Reported measurements

| formula | work function [eV], experimental |
|---|---|
| Zr0.815O0.185 (α, O solid solution in α-Zr, 18.5 at.% O, 2043 K) | 4.3 |
| Cr (clean surface) | 4.37 |
| Ni2Si | 4.94 |
| SrO (Richardson plot value with fitted A, 1200 K) | 2.16 |
| W (1150 to 2200 K) | 4.52 |
| Gd2O3 (effective work function, 1700 K) | 3.29 |
| PrB6 (effective Richardson value) | 3.12 |
| SrTiO3 (Nb-doped substrate) | 4.1 |